Some typical values of the band gap are 0 eV for ScC and 0 eV for Nb6C5.